Laboratory data

formula, source, monoclinic angle β [°]
"K3Fe(CN)6 (monoclinic, pseudo-orthorhombic cell)", experimental, 90
SnCl(GaCl4) (powder), experimental, 119.28
Pb5Sb8S17 (plagionite), experimental, 107.33
LiBa2B5O10 (monoclinic), experimental, 104.26
"BaBiO3 (monoclinic, 298 K)", experimental, 90.17
"Li2TiO3 (ceramic, β, biphasic sample, nominal 50 mol% Li2TiO3 in Li4SiO4)", experimental, 99.816
RbFeSe2, experimental, 112.38
"V2H (β1, monoclinic)", experimental, 95.609
"Mg3(AsO4)2(H2O)8 (hörnesite, monoclinic)", experimental, 101.73
LiZr2(PO4)3 (low-temperature monoclinic NASICON phase), experimental, 125.98
Pb5Sb4S11 (boulangerite), experimental, 100.7
Mn3(P3O9)2(H2O)10, experimental, 107.37
"MnSeO4(H2O) (powder, kieserite type)", experimental, 116.4
K3Na2InO4 (P21/n setting), experimental, 91.02
TbPO4 (monazite), experimental, 103.93
Ca4B6O8Cl(OH)9 (solongoite), experimental, 94
"Ag4Pb4Sb12S24 (andorite IV (quatrandorite), monoclinic, alternative axis setting)", experimental, 90
"Se (α-Se (red, monoclinic), monoclinic angle, printed as gamma)", experimental, 90.82
K2(VO)3(P2O7)2 (β), experimental, 114.98
Ca2Sb2S5, experimental, 110.99
HAl(UO2)4(PO4)4(H2O)16 (sabugalite), experimental, 96.16
Gd2Br2C2, experimental, 94.47
Ca5Pd2 (mS28), experimental, 97.3
"Cu0.57Al0.43 (ζ2, monoclinic)", experimental, 90.633